{"formula": "Yb2(OH)4SO4 (powder)", "source": "experimental", "unit cell": "a = 13.84 Å, b = 3.57 Å, c = 6.19 Å"}
{"formula": "TaTe4 (average tetragonal subcell, superlattice ignored)", "source": "experimental", "unit cell": "a = 6.51 Å, c = 6.81 Å"}
{"formula": "TiCu2 (VAu2 type)", "source": "experimental", "unit cell": "a = 4.37 Å"}
{"formula": "SrAl3(OH)6(AsO4)(SO4) (R-3m, kemmlitzite)", "source": "experimental", "unit cell": "a = 7.03 Å, c = 16.51 Å"}
{"formula": "Pb2(TeO3)(SO4) (adanite, monoclinic)", "source": "experimental", "unit cell": "a = 7.36 Å"}
{"formula": "PrNi2B2C (I4/mmm, 298 K)", "source": "experimental", "unit cell": "c = 10 Å"}
{"formula": "PbSb2O6 (P-31m, PbSb2O6 type)", "source": "experimental", "unit cell": "a = 5.3 Å, c = 5.37 Å"}
{"formula": "Li3GaN2", "source": "experimental", "unit cell": "a = 9.61 Å"}